Ni0.777Fe0.223 (γ, 78.5 wt% Ni permalloy) by measurement -> Curie temperature 600 °C
Co by measurement -> Curie temperature 1150 °C
(MnO)0.318(ZnO)0.161(Fe2O3)0.521 by measurement -> Curie temperature 180 °C
Fe71.7Al28.3 (Alfenol, nominal composition from wt%) by measurement -> Curie temperature 400 °C
CrO2 (tetragonal) by measurement -> Curie temperature 120 °C
Fe2B (I4/mcm, CuAl2 type) by measurement -> Curie temperature 739 °C
Ni (annealed, 99.9% Ni) by measurement -> Curie temperature 358 °C
FeB by measurement -> Curie temperature 321 °C
Ni0.75Co0.25 (approximate value) by measurement -> Curie temperature 620 °C
Fe2.28Ti0.72O4 (titanomagnetite, synthetic TM72) by measurement -> Curie temperature 60 °C
Co70.5Fe4.5Si10B15 (amorphous) by measurement -> Curie temperature 420 °C
Fe (commercial-purity iron) by measurement -> Curie temperature 770 °C